Experimental results

formula	bond length (experimental) [Å]
NaAlSi3O8 (low-albite, mean over 7 oxygen neighbours, for Na-O, 298 K)	2.63
Ru (hcp, average of the two near-neighbour distances, for Ru-Ru, 298 K)	2.67
YBa2Cu3O6.96 (orthorhombic, Cu1-O4 (apical) bond, for Cu-O, 298 K)	1.849
ScAuSi (P-6m2, hP6-ScAuSi type, for Au-Au)	2.936
Fe80B10Ge10 (amorphous, for Ge-Fe, 298 K)	2.4
Mo2S3 (for Mo-S)	2.36
ZnCO3 (smithsonite, for C-O)	1.286
CdCl2 (CdX2 type (layered), for Cd-Cl)	2.652
FeB (for B-B)	1.77
HBO2 (I, shortest of four in BO4 tetrahedra, for B-O)	1.436
H2O (Fd-3m, ice Ic, average hydrogen-bonded O...O distance, from the cell edge, for O-O, 80 K)	2.751
Ba3NiO4 (R-3c, for Ba-O)	2.82
VOBr2 (Immm, powder, for V-Br)	2.47
NH4HgCl3 (P4/mmm, tetragonal, for Hg-Cl)	2.34
AuZn (Pm-3m, CsCl type, for Au-Zn)	2.75
Y2O3 (cubic, Y on C2 site, longest bond, for Y-O)	2.336
SrS (NaCl type, for Sr-S)	3
Se (trigonal, for Se-Se)	2.373
U2N2S (P-3m1, Ce2O2S type, mean of 4 bonds, for U-N)	2.29
Na2SiO3(H2O)6 (mean Si-O distance in the silicate tetrahedra, for Si-O)	1.639
KBi(CrO4)(Cr2O7)(H2O) (average in CrO4 group, for Cr-O)	1.653
BaSn5 (P6/mmm, hP6-BaSn5 type, for Sn-Sn, along c)	2.959
V2O5 (longer V-O_II bond, for V-O)	2.02
Re (P63/mmc, hcp, for Re-Re, 298 K)	2.74